- Na2HAsO4(H2O)12 (at 535 nm, monoclinic, least principal value): refractive index (experimental) 1.4
- MnTiO3 (R-3, at 589 nm, pyrophanite, natural mineral, along c): refractive index (experimental) 2.2
- NaAlSiO4 (at 589 nm, nephelite): refractive index (experimental) 1.5
- Pb2As2S5 (at 589 nm, dufrenoysite, middle principal value): refractive index (experimental) 2.7
- W (at 632.8 nm): refractive index (experimental) 3.4
- SiO2 (at 589 nm, cation coordination 6, mean if anisotropic): refractive index (experimental) 1.8
- Zn2SiO4 (at 589 nm, β, mean index): refractive index (experimental) 1.7
- KB5O8(H2O)4 (at 650 nm, along c, 298 K): refractive index (experimental) 1.4
- Ba0.25Sr0.75Nb2O6: refractive index (experimental) 2.3
- Na7(AsO4)2F(H2O)19 (at 535 nm, cubic, Tl light): refractive index (experimental) 1.5
- MgPt(CN)4(H2O)7 (at 589 nm, middle principal value): refractive index (experimental) 1.6
- SiO2 (amorphous, at 580 nm): refractive index (experimental) 1.5
- Ge2Sb2Te5 (amorphous, film, at 650 nm): refractive index (experimental) 4.2
- CaAl2Si2O8 (P-1, at 589 nm, anorthite, greatest principal value): refractive index (experimental) 1.6
- Cu3(CO3)2(OH)2 (at 589 nm, azurite, greatest principal value): refractive index (experimental) 1.8
- Al2SiO4F2 (at 589 nm, topaz, greatest principal value): refractive index (experimental) 1.6
- HgGa2S4 (at 632.8 nm, in the basal plane, 298 K): refractive index (experimental) 2.6
- AgGaSe2 (at 5300 nm, in the basal plane, 293 K): refractive index (experimental) 2.6
- Pu(NO3)4(H2O)5 (at 589 nm, middle principal value): refractive index (experimental) 1.6
- (PbMg0.3333Nb0.6667O3)0.65(PbTiO3)0.35 (at 1550 nm, along c, 294 K): refractive index (experimental) 2.5
- Ge (at 10600 nm): refractive index (experimental) 4
- Ca(UO2)2(AsO4)2(H2O)8 (at 589 nm, uranospinite, rhombic variety, least principal value): refractive index (experimental) 1.6
- AlN (film, at 400 nm, polycrystalline film): refractive index (experimental) 2.3
- LiYF4 (tetragonal, average index): refractive index (experimental) 1.5
- Ge20S80 (amorphous, film, at 632.8 nm, before light exposure): refractive index (experimental) 2.1
- HfO2 (film, at 500 nm, e-beam evaporated): refractive index (experimental) 2
- Zn3(PO4)2(H2O)4 (Pnma, at 589 nm, hopeite, Rhodesia, 2V 37 deg, least principal value): refractive index (experimental) 1.6
- LaF3 (at 589 nm, hexagonal, along c, 298 K): refractive index (experimental) 1.6
- FeSO4(H2O)5 (at 589 nm, least principal value): refractive index (experimental) 1.5
- Ba(ClO3)2(H2O) (monoclinic, anisotropic crystal): refractive index (experimental) 1.6
- PbTiO3 (at 589 nm, least principal value): refractive index (experimental) 2.7
- Fe3(PO4)2(H2O)8 (C2/m, at 589 nm, vivianite, least principal value): refractive index (experimental) 1.6